Ca3Ru2O7 by measurement -> magnetic order antiferromagnetic
CuMnP by measurement -> magnetic order antiferromagnetic
YbRh2Si2 (below 65 mK, zero magnetic field) by measurement -> magnetic order antiferromagnetic
UNi2Al3 (polycrystal) by measurement -> magnetic order antiferromagnetic
KCuF3 (A type, ferromagnetic layers stacked antiferromagnetically) by measurement -> magnetic order antiferromagnetic
MnS (fcc magnetic lattice) by measurement -> magnetic order antiferromagnetic
EuPt2 by measurement -> magnetic order ferromagnetic
(NH4)2CuCl4 by measurement -> magnetic order antiferromagnetic
La0.67Ca0.33Mn0.85Cr0.15O3 (5 K) by measurement -> magnetic order ferromagnetic
Fe(Pd0.666Au0.333)3 (fully atomically ordered) by measurement -> magnetic order antiferromagnetic
YCrO3 (powder, canted, weak ferromagnetism below Néel temperature) by measurement -> magnetic order antiferromagnetic
PrVO3 (orthorhombic, canted) by measurement -> magnetic order antiferromagnetic